Laboratory data

compound & method & melting point [K] \\
\hline
HgBr2 & experiment & 511.3 \\
RhSb3 (Im-3, skutterudite) & experiment & 1170 \\
Dy2O3 (X-type cubic, recommended value) & experiment & 2681 \\
Tl9BiTe6 & experiment & 813 \\
Li4SiO4 (monoclinic) & experiment & 1498 \\
Cu2HgSiSe4 & experiment & 1086 \\
H3BO3 (metastable to decomposition into HBO2 and H2O) & experiment & 444.1 \\
Ti48.5Al51.5 (P4/mmm, L1_0) & experiment & 1750 \\